Experimental results

formula, source, unit cell
Th2CrN3 (U2CrN3 type), experimental, "a = 3.865 Å, b = 3.515 Å, c = 12.845 Å"
"Ir2Sn3Se3 (rhombohedral, hexagonal setting)", experimental, "a = 12.656 Å, c = 15.507 Å"
Ca3N2 (cI80), experimental, a = 11.4 Å
"Hg2F2 (I4/mmm, D3_1 type)", experimental, "a = 3.67 Å, c = 10.9 Å"
"CaSi2 (R-3m, C12 (CaSi2 type), hexagonal axes)", experimental, "a = 3.88 Å, c = 30.4 Å"
"SiC (R3m, 21R)", experimental, "a = 3.079 Å, c = 52.88 Å"
"SrIrO3 (polycrystal, orthorhombic perovskite, quenched from high pressure synthesis)", experimental, "a = 5.6 Å, b = 5.58 Å, c = 7.89 Å"
"TiO (fcc, decreases with increasing oxygen content)", experimental, a = 4.17 Å
Fe(OH)3 (monoclinic), experimental, "a = 9.92 Å, b = 5.12 Å, c = 8.99 Å"
"Ca(Cr0.5W0.5)O3 (perovskite, orthorhombic)", experimental, "a = 5.47 Å, b = 7.7 Å, c = 5.35 Å"
"Ru2CrSn (Heusler, 298 K)", experimental, a = 6.195 Å
"Ag0.35Au0.65 (Fm-3m, fcc (A1), approximate composition, minimum of solid solution series)", experimental, a = 4.076 Å